Experimental results

V (for N, 545 K) by measurement -> activation energy of diffusion 143 kJ/mol
CaAl2Si2O8 (anorthite, dry, for O) by measurement -> activation energy of diffusion 234 kJ/mol
C (P63/mmc, graphite, for C) by measurement -> activation energy of diffusion 651 kJ/mol
Al0.9796Zn0.0204 (polycrystal, for Zn, 714 to 894 K) by measurement -> activation energy of diffusion 117 kJ/mol
Fe (α, paramagnetic Q; ferromagnetic Q(1+0.156s^2), for Fe, 766 to 1148 K) by measurement -> activation energy of diffusion 251 kJ/mol
Al (chemical diffusion, 0.022 at.% Be, for Be, 773 to 908 K) by measurement -> activation energy of diffusion 169 kJ/mol
Ti (β, chemical diffusion, 0-10 at% Mo, for Mo, 1173 to 1573 K) by measurement -> activation energy of diffusion 139 kJ/mol
Al0.493Ni0.507 (polycrystal, for Co, 1323 to 1623 K) by measurement -> activation energy of diffusion 338 kJ/mol